Measured properties

formula & method & unit cell \\
\hline
YMn2O5 & experiment & a = 7.27 Å, b = 8.45 Å, c = 5.66 Å \\
BaMg2 (P63/mmc, MgZn2 type (C14)) & experiment & a = 6.66 Å \\
Co (Fm-3m, β (fcc), 298 K) & experiment & a = 3.55 Å \\
MnP4O11 & experiment & a = 8.61 Å, b = 8.6 Å, c = 12.46 Å \\
PbAl2(CO3)2(OH)4(H2O) (dundasite) & experiment & a = 9.08 Å \\
Mg3Si2O5(OH)4 (antigorite, natural serpentinite sample, orthorhombic six-layer cell) & experiment & b = 9.22 Å \\
Al4Fe (decagonal quasicrystal, period along tenfold axis, rounded, along c) & experiment & c = 16 Å \\
ZrNiH3 (CrB type) & experiment & a = 3.53 Å, b = 10.48 Å, c = 4.3 Å \\
InFe2O4 (R-3m, (1,1)-type) & experiment & a = 3.34 Å \\
Ba2AmTaO6 (Ba3WO6 type, cubic) & experiment & a = 8.52 Å \\
NaCa2Mg5Si7AlO22(OH)2 (edenite) & experiment & a = 9.85 Å, b = 18 Å, c = 5.3 Å \\
PdCu3 (Fm-3m, A1) & experiment & a = 3.7 Å \\
NbFe2 (P63/mmc, MgZn2 type (C14)) & experiment & a = 4.82 Å, c = 7.87 Å \\
Yb2O2SO4 (powder, orthorhombic) & experiment & a = 4.12 Å, b = 3.97 Å, c = 12.49 Å \\
LiBi3O4Br2 (LiBi3O4Cl2 type) & experiment & a = 3.88 Å, c = 12.5 Å \\
Na7Ca(Al6Si6O24)(S5)Cl (bystrite) & experiment & c = 10.7 Å \\